Laboratory data

Co (for C, 1073 to 1673 K) | experimental | diffusion prefactor D0 0.31 cm²/s
Cu0.92Si0.08 (for Si) | experimental | diffusion prefactor D0 18.6 cm²/s